compound, source, elastic constant C11 [GPa]
NaF (300 K), experimental, 96
"RbI (Fm-3m, NaCl type, adiabatic, 298 K)", experimental, 26
"MgGa2O4 (Fd-3m, spinel, 295 K)", experimental, 280
"SiO2 (α-quartz, 773 K)", experimental, 80
"AuCd (bcc, ordered)", experimental, 90
"In (extrapolated to 0 K, normal state, 0 K)", experimental, 54
Mg1.854Fe0.144SiO4 (olivine), experimental, 324
GaS, experimental, 157
"Si0.50Ge0.50 (film, 80 Å film on Si(100), fitted, 298 K)", experimental, 144
ZnTe (300 K), experimental, 71
"Mg (P63/mmc, hcp, adiabatic, 300 K)", experimental, 59
"C (Fd-3m, diamond, natural isotopic composition (13C fraction 0.01105))", experimental, 1080
"AgI (P63mc, wurtzite, 298 K)", experimental, 29
Cu (298 K), experimental, 167
"AgGaS2 (tetragonal, 298 K)", experimental, 88
"Fe (Im-3m, bcc, extrapolated to 0 K, 0 K)", experimental, 242